- SiC (P63mc, 4H, mean barrier, unannealed, with Ti, 173 to 373 K): Schottky barrier for electrons (experimental) 1.31 eV
- Si ((100) face, n-type, with Pd2Si): Schottky barrier for electrons (experimental) 0.72 eV
- GaAs (n-type; average where reported values spread, with Sb, 300 K): Schottky barrier for electrons (experimental) 0.86 eV
- GaAs (n-type, Ti/Au electrode, with Ti): Schottky barrier for electrons (experimental) 0.7 eV
- GaAs ((100) face, n-type, no interlayer, with Pd): Schottky barrier for electrons (experimental) 0.93 eV
- Al0.3Ga0.7As (film, with Au, 298 K): Schottky barrier for electrons (experimental) 1.1 eV
- SiC (F-43m, (001) face, 3C, laterally homogeneous, extrapolated to n=1, with Au): Schottky barrier for electrons (experimental) 0.84 eV
- Si ((111) face, intimate contact on vacuum-cleaved surface, with Al): Schottky barrier for electrons (experimental) 0.61 eV
- GaAs (1e+16 carriers per cm³, approximate, after annealing at 200 C, Au-capped LaB6 film, with LaB6): Schottky barrier for electrons (experimental) 0.9 eV
- GaAs (with Cr, 300 K): Schottky barrier for electrons (experimental) 0.77 eV
- SiO2 (amorphous, film, with Au, 298 K): Schottky barrier for electrons (experimental) 3.94 eV
- SiC (P63mc, (000-1) face, 6H, n-type, C-face, as-deposited contact, with Au): Schottky barrier for electrons (experimental) 1.14 eV
- GaAs (F-43m, (001) face, zincblende, doping type not stated; single-crystalline Al film; independent of initial surface reconstruction, with Al): Schottky barrier for electrons (experimental) 0.8 eV
- InP (n-type, with Ag, 300 K): Schottky barrier for electrons (experimental) 0.47 eV
- Si (n-type, highest reported value, with ZrSi2): Schottky barrier for electrons (experimental) 0.55 eV
- Ge (typical value, clean interface, zero field, with Au, 300 K): Schottky barrier for electrons (experimental) 0.59 eV
- Si (n-type, with W): Schottky barrier for electrons (experimental) 0.65 eV
- InSb (with Ag): Schottky barrier for electrons (experimental) 0.18 eV
- ZnO (vacuum-cleaved surface, with Cu, 298 K): Schottky barrier for electrons (experimental) 0.45 eV
- InP ((110) face, n-type, chemically etched surface, with Ni, 183 K): Schottky barrier for electrons (experimental) 0.41 eV
- GaP (n-type, with Al, 300 K): Schottky barrier for electrons (experimental) 1.05 eV
- Si (n-type, with Co, 300 K): Schottky barrier for electrons (experimental) 0.64 eV
- Si ((100) face, unetched control, effective barrier, ideality factor 1.2, with Au, 298 K): Schottky barrier for electrons (experimental) 0.78 eV
- ZnO ((0001) face, low defect density, remote oxygen plasma cleaned, ideality factor 1.2, with Au): Schottky barrier for electrons (experimental) 1.2 eV
- SnO2 (with Ag, 298 K): Schottky barrier for electrons (experimental) 0.65 eV
- GaAs (TiW silicide gate of unstated composition, approximate value, after annealing up to 850 C, ideality factor 1.1): Schottky barrier for electrons (experimental) 0.78 eV
- SiC (P63mc, film, 6H, n-type epitaxial layer, with Ti): Schottky barrier for electrons (experimental) 0.96 eV
- Si (with MoSi2): Schottky barrier for electrons (experimental) 0.55 eV
- Si (n-type, highest reported value, with Mg, 300 K): Schottky barrier for electrons (experimental) 0.6 eV
- GaAs (2e+17 carriers per cm³, n-type, oxide removed in sealed N2, ideality 1.13, with Pt): Schottky barrier for electrons (experimental) 0.98 eV
- TiO2 ((110) face, in UHV, ideality factor 1, with Pt): Schottky barrier for electrons (experimental) 1.5 eV
- Si ((111) face, n-type Si, polycrystalline metal, UHV cleaved, influenced by cleavage steps, with Ag, 80 K): Schottky barrier for electrons (experimental) 0.78 eV